Measured properties

## SrEu2O4 (CaFe2O4 type)
Lab-measured results
unit cell: a = 10.133 Å, b = 12.081 Å, c = 3.498 Å

## Sn4P3 (Bi3Se4 type)
Lab-measured results
unit cell: c = 35.344 Å

## NiAs2 (pararammelsbergite, 298 K)
Lab-measured results
unit cell: a = 5.77 Å

## Pr2O2SO4 (powder, orthorhombic)
Lab-measured results
unit cell: c = 13.43 Å

## MnSe (Fm-3m, NaCl type (B1))
Lab-measured results
unit cell: a = 5.45 Å

## VSb2 (I4/mcm, CuAl2 type (C16))
Lab-measured results
unit cell: a = 6.54 Å, c = 5.62 Å

## Bi4Ti3O12
Lab-measured results
unit cell: a = 5.447 Å

## CdP2 (tetragonal)
Lab-measured results
unit cell: a = 5.291 Å, c = 19.74 Å

## Au2Bi (Fd-3m, maldonite)
Lab-measured results
unit cell: a = 7.98 Å

## Ni0.8Ti0.2Fe2O4 (Fd-3m, polycrystal, spinel, 298 K)
Lab-measured results
unit cell: a = 8.368 Å

## V2C (α, orthorhombic ζ-Fe2N type)
Lab-measured results
unit cell: a = 4.577 Å, b = 5.742 Å, c = 5.037 Å

## Na8RbGa3As6 (200 K)
Lab-measured results
unit cell: a = 22.843 Å, b = 4.789 Å, c = 16.861 Å

## YNi12B6 (298 K)
Lab-measured results
unit cell: b = 7.375 Å, c = 11.003 Å

## Cu3Al (Fm-3m, DO_3)
Lab-measured results
unit cell: a = 5.84 Å

## TbFeB4 (YCrB4 type)
Lab-measured results
unit cell: a = 5.9 Å, b = 11.41 Å, c = 3.418 Å

## BiSc (Fm-3m, NaCl type)
Lab-measured results
unit cell: a = 5.95 Å